Values from experiment

Researchers measured NaI (Fm-3m, NaCl structure, 295 K) and found that its density is 3.6714 g/cm³.
When PuU (powder, zeta, 58 atoms per cell, 298 K) is measured, the density is 18.95 g/cm³.
Researchers measured BaNa2Al4Si4O16 (Ibam, banalsite, measured specific gravity, natural mineral) and found that its density is 3.065 g/cm³.
Researchers measured BaHPO4 and found that its density is 4.17 g/cm³.
When SrSO4 (celestine, 293 K) is measured, the density is 3.955 g/cm³.
Researchers measured CuAl6(PO4)4(OH)8(H2O)4 (P-1, turquoise, calculated from X-ray cell) and found that its density is 2.91 g/cm³.
Researchers measured PdBi (P63/mmc, sobolevskite) and found that its density is 11.88 g/cm³.
When EuS (cubic, theoretical density) is measured, the density is 5.75 g/cm³.
When NiS2 is measured, the density is 4.39 g/cm³.
When K2SnBr6 is measured, the density is 3.783 g/cm³.
Researchers measured Pb5Si8O21 (Pna21, X-ray density, composition deduced from cell contents) and found that its density is 6.05 g/cm³.
Researchers measured FeTa2O6 (ferrotantalite, orthorhombic, specific gravity of mineral) and found that its density is 8.2 g/cm³.
Researchers measured ThO2 (CaF2 type) and found that its density is 10 g/cm³.
When Pm is measured, the density is 7.3 g/cm³.
When Na2S(H2O)9 (298 K) is measured, the density is 1.43 g/cm³.
Researchers measured ZrC (Fm-3m, NaCl type (B1)) and found that its density is 6.7 g/cm³.
When Cu3SnS4 (kuramite) is measured, the density is 4.56 g/cm³.
Researchers measured WSi2 and found that its density is 9.8 g/cm³.
When PbGa2S4 (orthorhombic, calculated from X-ray cell) is measured, the density is 4.92 g/cm³.
Researchers measured TiO (298 K) and found that its density is 4.95 g/cm³.
Researchers measured Ca4Pb6Cl2Si6O21 (nasonite) and found that its density is 5.43 g/cm³.
Researchers measured La3Ge2S8I (monoclinic, from X-ray cell) and found that its density is 4.467 g/cm³.
When MgAl2(PO4)2(OH)2 (lazulite, calculated from X-ray cell) is measured, the density is 3.105 g/cm³.
Researchers measured NaBePO4 (beryllonite) and found that its density is 2.843 g/cm³.
When TmMn2O5 (Pbam) is measured, the density is 6.9 g/cm³.
Researchers measured NaSbBrF3(H2O) (P21/c) and found that its density is 3.63 g/cm³.
When Na2(Al2Si3O10)(H2O)2 (natrolite, specific gravity of mineral) is measured, the density is 2.2 g/cm³.
When Tl2CrO4 is measured, the density is 6.91 g/cm³.
Researchers measured Cu5FeS4 (Pbca, bornite, X-ray density) and found that its density is 5.085 g/cm³.
Researchers measured Ca12(Co4B4)11 (polycrystal, Gd1+xFe4B4 type, X-ray density, incommensurate Ca1+xCo4B4) and found that its density is 5.68 g/cm³.
Researchers measured KCuO (KAgO type, X-ray density) and found that its density is 3.32 g/cm³.
When Zn2(AsO4)(OH) (Pnnm, adamite, specific gravity of natural mineral) is measured, the density is 4.43 g/cm³.